Values from experiment

As measured, CaMg(CO3)2 (R-3, dolomite) is found to have a longitudinal speed of sound of 6.93 km/s.